Values from experiment

composition, source, Pockels coefficient [pm/V]
"PbTiO3 (at 633 nm, tetragonal, r33, high frequency (clamped))", lab-measured, 5.9
"LiNbO3 (at 633 nm, rc, unclamped)", lab-measured, 17.4
"KH2PO4 (at 546 nm, r41)", lab-measured, 8.8
"KH2PO4 (r63, clamped, high frequency up to 10^10 Hz)", lab-measured, 8.5
"Ba2NaNb5O15 (at 633 nm, orthorhombic, tungsten bronze type, r33)", lab-measured, 48
"AgGaS2 (tetragonal, r41, unclamped)", lab-measured, 4
Ba2NaNb5O15 (largest reported component), lab-measured, 92
KH2PO4 (r41), lab-measured, 9
"K2S2O6 (at 546 nm, r11, unclamped)", lab-measured, 0.26
"Ba0.5Sr0.5Nb2O6 (at 632.8 nm, effective (ne/no)^3 r33 - r13, at 100 MHz)", lab-measured, 90
"Tl2Cd2(SO4)3 (at 546 nm, langbeinite, r41)", lab-measured, 0.37
"ZnTe (at 630 nm, cubic (-43m), r41, clamped)", lab-measured, 4.3
"CsH2AsO4 (at 550 nm, r63, unclamped)", lab-measured, 18.2
"K0.46Na0.46Li0.08Nb0.92Bi0.08O3 (ceramic, perovskite, effective linear coefficient r_c, poled ceramic)", lab-measured, 200
"KH2PO4 (tetragonal (-42m), r41)", lab-measured, 8.6
"LiNbO3 (at 633 nm, r22 (r222), unclamped, 2% ZrO2-doped, 298 K)", lab-measured, 5.2
"LiTaO3 (at 633 nm, trigonal 3m, r51, clamped)", lab-measured, 20
LiNbO3 (effective r_c = r33 - (no/ne)^3 r13), lab-measured, 18
"LiNbO3 (at 633 nm, r13, clamped and unclamped equal, absolute value, congruent, doped 2.5 mol% ZrO2)", lab-measured, 7.2
"LiNbO3 (at 633 nm, trigonal 3m, r13, unclamped (low frequency))", lab-measured, 10
"Ba2NaNb5O15 (r13, clamped)", lab-measured, 7
"Ba2NaNb5O15 (r33, unclamped (low frequency), 298 K)", lab-measured, 48
"Ca2Nb2O7 (at 633 nm, r41)", lab-measured, 2.7
"LiNbO3 (at 3390 nm, trigonal 3m, r33, clamped)", lab-measured, 28
"GaAs (at 1064 nm, r231 (r41))", lab-measured, 1.2
"LiTaO3 (r33, clamped)", lab-measured, 33
"LiNbO3 (at 633 nm, 3m, r51, unclamped (low frequency))", lab-measured, 32
"KH2PO4 (at 546.1 nm, longitudinal field along optic axis, 293 K)", lab-measured, 10.6
NH4H2PO4 (r41), lab-measured, 23.1
"LiNbO3 (at 633 nm, r33, low frequency (unclamped))", lab-measured, 32.2
"BaTiO3 (at 546 nm, tetragonal, effective rc = r33 - r13(no/ne)^3, clamped)", lab-measured, 23
"KH2PO4 (at 550 nm, r63, 300 K)", lab-measured, 10.6